Laboratory data

AgGaSe2 (along c) by measurement -> linear thermal expansion coefficient -15 10⁻⁶/K
BeAl2O4 (Pnma, chrysoberyl, principal axis 2) by measurement -> linear thermal expansion coefficient 6 10⁻⁶/K
NbSi2 (643 to 1343 K) by measurement -> linear thermal expansion coefficient 11.7 10⁻⁶/K
CsI (223 K) by measurement -> linear thermal expansion coefficient 46.3 10⁻⁶/K
U (orthorhombic, along b, 200 K) by measurement -> linear thermal expansion coefficient 1 10⁻⁶/K
Ga2Se3 (100 K) by measurement -> linear thermal expansion coefficient 5.83 10⁻⁶/K
YAl3(BO3)4 (Yb-doped, along c) by measurement -> linear thermal expansion coefficient 8.1 10⁻⁶/K
KNaCaTh(Si8O20) (tetragonal, along a, 573 K) by measurement -> linear thermal expansion coefficient 3 10⁻⁶/K
Zr (polycrystal, made from sponge Zr) by measurement -> linear thermal expansion coefficient 5 10⁻⁶/K
ZrC (293 to 973 K) by measurement -> linear thermal expansion coefficient 6.03 10⁻⁶/K
SiC (ceramic, α, pressureless-sintered dense commercial ceramic, 298 to 873 K) by measurement -> linear thermal expansion coefficient 4.35 10⁻⁶/K
Y2SiO5 (approximate value) by measurement -> linear thermal expansion coefficient 8 10⁻⁶/K
Sc (P63/mmc, hcp (α), average over directions, 298 K) by measurement -> linear thermal expansion coefficient 10.26 10⁻⁶/K
Nb (bcc) by measurement -> linear thermal expansion coefficient 7.07 10⁻⁶/K
CaCrSn(PO4)3 (R-3c, polycrystal, NZP type, bulk sample, 298 to 1073 K) by measurement -> linear thermal expansion coefficient 1.99 10⁻⁶/K
Cu (fcc) by measurement -> linear thermal expansion coefficient 16.2 10⁻⁶/K
TiO2 (P42/mnm, rutile, along c, 299 to 943 K) by measurement -> linear thermal expansion coefficient 10.6 10⁻⁶/K
ThO2 (300 to 1360 K) by measurement -> linear thermal expansion coefficient 9.1 10⁻⁶/K
(Mo0.76Nb0.24)5Si3 (I4/mcm, powder, W5Si3 type, along a, 293 to 773 K) by measurement -> linear thermal expansion coefficient 6.5 10⁻⁶/K
Mg (polycrystal, extruded, >99.9% purity) by measurement -> linear thermal expansion coefficient 28.4 10⁻⁶/K
Mn (500 K) by measurement -> linear thermal expansion coefficient 28 10⁻⁶/K
VC (293 to 2073 K) by measurement -> linear thermal expansion coefficient 6.7 10⁻⁶/K
(Fe0.97Cr0.03)3C (polycrystal, cementite, mean from 293 K to Curie temperature, along c, 293 K) by measurement -> linear thermal expansion coefficient 9 10⁻⁶/K
CuAlO2 (delafossite, along a, 298 to 1273 K) by measurement -> linear thermal expansion coefficient 11.2 10⁻⁶/K
La2O3 (hexagonal A-form, along a, 1173 to 1573 K) by measurement -> linear thermal expansion coefficient 10.64 10⁻⁶/K
C (Fd-3m, diamond, CVD diamond, 573 K) by measurement -> linear thermal expansion coefficient 2 10⁻⁶/K
ThSiO4 (β, monoclinic, along a, 298 K) by measurement -> linear thermal expansion coefficient 3.9 10⁻⁶/K
Al (Fm-3m, fcc, 293 to 873 K) by measurement -> linear thermal expansion coefficient 28.1 10⁻⁶/K
Cd (hexagonal, along c, 298 K) by measurement -> linear thermal expansion coefficient 54.2 10⁻⁶/K
WSi2 (298 to 573 K) by measurement -> linear thermal expansion coefficient 6.6 10⁻⁶/K
BeO (ceramic, commercial sintered ceramic) by measurement -> linear thermal expansion coefficient 7.5 10⁻⁶/K
Ni (polycrystal, 99.99% pure, annealed, 273 to 373 K) by measurement -> linear thermal expansion coefficient 13.3 10⁻⁶/K